Experimental results

Task: give the experimental result for NiAsS (gersdorffite, natural mineral, simple cubic lattice).
Answer: unit cell a = 5.719 Å

Q: What unit cell has been measured for Cd2SnO4 (orthorhombic)?
A: a = 5.568 Å, b = 9.887 Å.

Q: What unit cell has been measured for MoB2 (P6/mmm, AlB2 type)?
A: c = 3.1 Å.

Q: What unit cell has been measured for BaAl2(CO3)2(OH)4(H2O)3 (hydrodresserite, triclinic cell)?
A: a = 9.79 Å, b = 10.42 Å, c = 5.62 Å.

Task: give the experimental result for MgTe (P63mc, wurtzite, 298 K).
Answer: unit cell a = 4.54 Å, c = 7.39 Å

Q: What unit cell has been measured for SiC (6H)?
A: a = 3.06 Å, c = 15.18 Å.

Q: What unit cell has been measured for Al9Co2 (monoclinic Al9Co2)?
A: a = 8.556 Å, b = 6.29 Å, c = 6.213 Å.

Q: What unit cell has been measured for Ba2Ca2.5Cu3.5O8 (I4/mmm, polycrystal)?
A: a = 3.85 Å, c = 28.2 Å.

Q: What unit cell has been measured for Pr(OH)3 (P63/m, hexagonal)?
A: a = 6.454 Å, c = 3.772 Å.

Q: What unit cell has been measured for Al2O3 (δ, contains trace water)?
A: a = 7.94 Å, b = 7.94 Å, c = 23.5 Å.

Task: give the experimental result for V4O9 (orthorhombic, Z = 8, 298 K).
Answer: unit cell a = 8.235 Å, b = 10.32 Å, c = 16.47 Å

Task: give the experimental result for ZnS (P63mc, wurtzite).
Answer: unit cell a = 3.814 Å, c = 6.257 Å

Task: give the experimental result for ThO2 (Fm-3m, fluorite, 298 K).
Answer: unit cell a = 5.6 Å

Q: What unit cell has been measured for Rb4Nb11O30 (R-3m, rhombohedral)?
A: a = 7.527 Å, c = 43.17 Å.

Task: give the experimental result for Pr2Ba4Cu7O15 (polycrystal, as-sintered, oxygen content nominal (15-delta)).
Answer: unit cell a = 3.892 Å, b = 3.914 Å, c = 50.793 Å

Q: What unit cell has been measured for In2.8Pb4Bi3.2Se13?
A: a = 22.065 Å, b = 27.42 Å, c = 4.127 Å.

Q: What unit cell has been measured for MnFe2O4 (Fd-3m, jacobsite)?
A: a = 8.505 Å.

Q: What unit cell has been measured for GaN (P63mc, film, 1e+17 carriers per cm³, wurtzite, undoped n-type, strained 3 um layer on sapphire, along a, 298 K)?
A: a = 3.189 Å.

Q: What unit cell has been measured for Na4BeAlSi4O12Cl (beryllosodalite, cubic)?
A: a = 8.72 Å.

Q: What unit cell has been measured for MgCO3 (R-3c, magnesite, natural crystal)?
A: a = 4.633 Å, c = 15.013 Å.

Q: What unit cell has been measured for Na4Sn2S6(H2O)14 (triclinic)?
A: a = 10.114 Å, b = 7.027 Å, c = 9.801 Å.

Q: What unit cell has been measured for H3AsO4(H2O)0.5?
A: a = 8.229 Å, b = 13.24 Å, c = 7.651 Å.

Q: What unit cell has been measured for Al2Si2O5(OH)4 (powder, kaolinite, triclinic, C-centred cell)?
A: a = 5.156 Å, b = 8.944 Å, c = 7.405 Å.

Q: What unit cell has been measured for IrSbS (tolovkite)?
A: a = 6.027 Å.

Q: What unit cell has been measured for NaAl(SiO3)2 (jadeite)?
A: a = 9.418 Å, b = 8.562 Å, c = 5.219 Å.

Q: What unit cell has been measured for CuVO3 (α, 298 K)?
A: a = 12.859 Å, c = 7.186 Å.

Q: What unit cell has been measured for KZnF3 (Pm-3m, cubic perovskite)?
A: a = 4.055 Å.

Task: give the experimental result for Li0.965Al0.0220Fe0.9835PO4 (powder, olivine, Al-doped, trace Cr and Mg, carbon-coated).
Answer: unit cell a = 10.318 Å, b = 6.015 Å, c = 4.692 Å

Q: What unit cell has been measured for CuLaS2 (monoclinic, unique axis c)?
A: c = 7.325 Å.

Q: What unit cell has been measured for Sn2P2S6 (monoclinic, first modification)?
A: a = 9.37 Å.

Task: give the experimental result for YbB12 (Fm-3m, UB12 type).
Answer: unit cell a = 7.469 Å

Q: What unit cell has been measured for UFeS3?
A: c = 8.72 Å.